- Ni ((111) face, metal-N bond energy, per N atom relative to free N atoms, for N): heat of adsorption (measured) 138 kcal/mol